compound	unit cell (experimental)
BaFeSi4O10 (P4/ncc)	a = 7.52 Å, c = 16.08 Å
Na2CeF6 (hexagonal)	a = 5.93 Å, c = 3.69 Å
BaSc0.5Nb0.5O3 (perovskite, cubic or pseudocubic cell)	a = 4.129 Å
Ar (Fm-3m, fcc, below -189.35 C)	a = 5.316 Å
Fe4.7Si2B (I4/mcm, W5Si3 type)	a = 8.814 Å, c = 4.33 Å
Al2(UO2)3(OH)2(PO4)2(OH)4(H2O)10 (phuralumite)	a = 13.87 Å, b = 20.79 Å, c = 9.38 Å
KAlSi3O8 (natural triclinic K-feldspar, under 2 mol% albite)	a = 8.573 Å, b = 12.962 Å, c = 7.218 Å
PuSi2 (I41/amd, ThSi2 type, along a)	a = 3.97 Å
Dy6Cl13 (cell setting with gamma as monoclinic angle)	a = 7.099 Å, b = 41.41 Å, c = 6.667 Å
CuZrF6(H2O)4	a = 5.692 Å, b = 10.07 Å, c = 7.56 Å
La2CuO4 (orthorhombic 214-O, approximate, rounded value)	a = 5.4 Å, b = 5.4 Å, c = 13.2 Å
BaZrO3 (cubic)	a = 4.193 Å
Ho(OH)WO4 (monoclinic P21/c)	a = 5.235 Å, b = 12.374 Å, c = 6.729 Å
KNbO3 (tetragonal perovskite)	a = 4.002 Å, c = 4.064 Å
Pd17Se15 (cP64)	a = 10.606 Å
CsHgF3 (Pm-3m, cubic perovskite)	a = 4.57 Å
Ca(N3)2(H2O)4	a = 11.15 Å, b = 6.27 Å, c = 10.18 Å
Cu3AsS4 (I-42m, luzonite, synthetic)	a = 5.29 Å, c = 10.465 Å
TiGe (orthorhombic)	a = 3.81 Å, b = 5.23 Å, c = 6.83 Å
LaMg2Ni9 (R-3m, LaMg2Ni9 type)	a = 4.924 Å
Fe81Al19 (Im-3m, polycrystal, A2 (bcc), as-cast, 298 K)	a = 2.907 Å
LiFePO4F (triclinic)	b = 7.26 Å
Ag2In2SiSe6 (monoclinic)	a = 12.668 Å, b = 7.457 Å, c = 12.613 Å
B10H14	a = 14.55 Å, b = 20.88 Å, c = 5.68 Å